Reported measurements

[measured] V (polycrystal, electron-beam cast, electrorefined, 10 ppm C): Vickers hardness = 49.4 kgf/mm²
[measured] ZnMn3O7(H2O)3 (chalcophanite, natural mineral, mean, isotropic sections): Vickers hardness = 133 kgf/mm²
[measured] MoS2 (molybdenite, natural mineral, 100 g load, parallel to cleavage): Vickers hardness = 23 kgf/mm²
[measured] Ag0.855Cd0.145 (soft state): Vickers hardness = 55 kgf/mm²
[measured] Fe84B16 (amorphous): Vickers hardness = 1000 kgf/mm²
[measured] SiC (ceramic, sintered, 1 kg load): Vickers hardness = 2527 kgf/mm²
[measured] HfC (Fm-3m, NaCl type): Vickers hardness = 2830 kgf/mm²
[measured] ZrO2 (873 K): Vickers hardness = 400 kgf/mm²
[measured] Ag (fcc, annealed, typical value, 298 K): Vickers hardness = 27 kgf/mm²
[measured] WTaMoNb (Im-3m, polycrystal, bcc, selective laser melted): Vickers hardness = 828.6 kgf/mm²
[measured] Ca5(PO4)3F ((10-10) face, apatite, at 10 um indent diagonal): Vickers hardness = 760 kgf/mm²
[measured] NbN (HV 0.05, 50 gf load): Vickers hardness = 1400 kgf/mm²
[measured] TaC (face-centred cubic): Vickers hardness = 2500 kgf/mm²
[measured] Ag0.972Pt0.028 (polycrystal, annealed): Vickers hardness = 33 kgf/mm²
[measured] Al2O3 (ceramic, corundum, sintered, approximate): Vickers hardness = 2800 kgf/mm²
[measured] TiN (Fm-3m, B1): Vickers hardness = 2400 kgf/mm²